- HAl2Fe3(PO4)4F(H2O)18 (at 589 nm, greatest principal value): refractive index (experimental) 1.5
- Tl2Fe(SeO4)2(H2O)6 (at 589 nm, Tutton's salt, least principal value): refractive index (experimental) 1.6
- SiO2 (P3121, at 589 nm, α-quartz, in the basal plane): refractive index (experimental) 1.5
- Na2B4O7 (at 589 nm, greatest principal value): refractive index (experimental) 1.6
- ZnS (ceramic, at 10000 nm, optical ceramic grade PO-2, 293 K): refractive index (experimental) 2.2
- Al2Si2O5(OH)4 (at 589 nm, kaolinite, single listed value): refractive index (experimental) 1.6
- ZnO (at 1058 nm, hexagonal, in the basal plane): refractive index (experimental) 1.9
- SnO2 (P42/mnm, at 589 nm, cassiterite, along c, 298 K): refractive index (experimental) 2.1
- Cd(NH3)4SeSO3 (at 589 nm, least principal value): refractive index (experimental) 1.6
- C (Fd-3m, at 578 nm, diamond, type IIa, 300 K): refractive index (experimental) 2.4
- Si (at 4000 nm): refractive index (experimental) 3.4
- SiO2 (C2/c, at 589 nm, coesite, greatest principal value): refractive index (experimental) 1.6
- Al2SiO5 (at 589 nm, kyanite, mean of principal indices): refractive index (experimental) 1.7
- Cu2Mg2(CO3)(OH)6(H2O)2 (C2/c, at 589 nm, callaghanite, greatest principal value): refractive index (experimental) 1.7
- CaF2 (at 157.6 nm, 293 K): refractive index (experimental) 1.6
- RbMnCl3 (P63/mmc, at 629 nm, hexagonal, along c): refractive index (experimental) 1.7
- KIO3 (at 589 nm, least principal value): refractive index (experimental) 1.7
- KGaSi3O8 (at 589 nm, greatest principal value): refractive index (experimental) 1.5
- Ba2NaNb5O15 (at 532 nm, orthorhombic, least principal value, 303 K): refractive index (experimental) 2.3
- PrSF (at 589 nm, middle principal value): refractive index (experimental) 2.1
- LiNbO3 (at 633 nm, trigonal, congruent composition, along c): refractive index (experimental) 2.2
- NaNO2 (at 589 nm, greatest principal value): refractive index (experimental) 1.6
- BaCa2Al6Si9O30(H2O)2 (at 589 nm, armenite, optically uniaxial sample, along c): refractive index (experimental) 1.6
- MgAl2O4 (Fd-3m, at 589 nm, spinel, natural spinel): refractive index (experimental) 1.7
- ZnS (polycrystal, pressed powder, infrared, 1.8-8.0 um window range): refractive index (experimental) 2.2
- Ge2Sb2Te5 (Fm-3m, film, at 650 nm, rock salt): refractive index (experimental) 4.4
- Y3Al5O12 (at 1064 nm, garnet): refractive index (experimental) 1.8
- Si (at 600 nm): refractive index (experimental) 3.9
- SrSO4 (at 589 nm, celestine, greatest principal value, 373 K): refractive index (experimental) 1.6
- Na4CaAl12(PO4)8(OH)18(H2O)6 (at 589 nm, wardite, natural crystal, Fairfield, along c): refractive index (experimental) 1.6
- PbTe (infrared): refractive index (experimental) 5.5
- VO(OH)2 (at 589 nm, greatest principal value): refractive index (experimental) 2